Task: give the experimental result for La0.95Ca0.05F2.95 (ceramic, LaF3 type solid solution, for F, 731 to 829 K).
Answer: activation energy of ionic conduction 0.22 eV

Q: What activation energy of ionic conduction has been measured for Gd2(Zr0.4Ti0.6)2O7 (Fd-3m, ceramic, pyrochlore, intrinsic, bulk, from ln(sigma T), common value for 40-100% Zr, for O, 873 to 1673 K)?
A: 0.8 eV.

Q: What activation energy of ionic conduction has been measured for CsNO3 (below 154 C transition, 308 to 403 K)?
A: 0.72 eV.

Task: give the experimental result for NaCl (intrinsic, vacancy contribution, for Na).
Answer: activation energy of ionic conduction 1.86 eV

Task: give the experimental result for SrBi2Ta1.6W0.4O9 (ceramic, intrinsic region, for O, 573 to 973 K).
Answer: activation energy of ionic conduction 1.74 eV

Q: What activation energy of ionic conduction has been measured for PbF2 (Fm-3m, β, fluorite, quenched from 920 K, disordered anion sublattice, for F, 300 K)?
A: 0.4 eV.

Task: give the experimental result for LiNbO3 (hydroxyl ions on oxygen sites, 2.865 um absorption band, Li/Nb < 1, for OH).
Answer: activation energy of ionic conduction 1.12 eV

Q: What activation energy of ionic conduction has been measured for TlBr (polycrystal, 568 to 693 K)?
A: 1.1 eV.

Task: give the experimental result for KCl (intrinsic, high-temperature range, 773 to 998 K).
Answer: activation energy of ionic conduction 2.0251 eV

Q: What activation energy of ionic conduction has been measured for KCl (intrinsic, cation vacancies, for K)?
A: 1.84 eV.

Q: What activation energy of ionic conduction has been measured for NaCl (extrinsic, low-temperature region, for Na)?
A: 0.9 eV.

Q: What activation energy of ionic conduction has been measured for Sr0.65Bi0.35F2.35 (for F)?
A: 0.56 eV.

Task: give the experimental result for Ba3In2ZrO8 (brownmillerite, for O).
Answer: activation energy of ionic conduction 0.6 eV

Task: give the experimental result for Ag2HgI4 (powder, α, 323 to 353 K).
Answer: activation energy of ionic conduction 0.44 eV

Task: give the experimental result for La0.9Sr0.1GaO3 (for O).
Answer: activation energy of ionic conduction 0.81 eV

Task: give the experimental result for AgAsS2 (amorphous, bulk glass, dark, for Ag).
Answer: activation energy of ionic conduction 0.55 eV